Experimental results

When Na0.6CrSe2 (Na content approximate) is measured, the unit cell is a = 3.56 Å.
Researchers measured MgB2 (polycrystal) and found that its unit cell is a = 3.084 Å, c = 3.525 Å.
Researchers measured Nb44Co6Al36C14 (Fd-3m, eta (filled Ti2Ni type)) and found that its unit cell is a = 11.7 Å.
Researchers measured LaTe3 (NdTe3 type) and found that its unit cell is b = 26.09 Å.